Experimental results

compound, source, Néel temperature [K]
"Cu2MnSb (Fm-3m, L2_1 (Heusler))", measured, 38